Values from experiment

| formula | unit cell, lab-measured |
|---|---|
| Ce2O2S (P-3m1, La2O3 type) | a = 4.008 Å, c = 6.833 Å |
| FeTiO3 (ilmenite) | a = 5.08 Å, c = 14.13 Å |
| Er2O2SO4 (powder, orthorhombic) | a = 4.133 Å |
| W2C (hexagonal, ε-Fe2N type) | c = 4.721 Å |
| In (I4/mmm, tI2, face-centred tetragonal cell, Z = 4) | a = 4.598 Å, c = 4.947 Å |
| Fe0.953O (Fm-3m, wustite (defect rock salt), 290 K) | a = 4.309 Å |
| NiFe1.75Al0.25O4 (Fd-3m, spinel) | a = 8.306 Å |
| LiY9(SiO4)6O2 (P63/m, apatite) | a = 9.34 Å, c = 6.72 Å |